Reported measurements

compound, source, elastic constant C12 [GPa]
KBr (295 K), measured, 5.7
"Fe3Al (Fm-3m, DO3)", measured, 130.61
"Mo (adiabatic, 298 K)", measured, 172
"CdS (greenockite, 298 K)", measured, 54
Pb (300 K), measured, 39
"Nb (Im-3m, bcc)", measured, 134.7
Pb0.9765Tl0.0235 (77 K), measured, 44.61
InSb, measured, 36.6
Al (fcc), measured, 61.3
GaP (293 K), measured, 63
Ni, measured, 149.4
"Re (adiabatic, 298 K)", measured, 270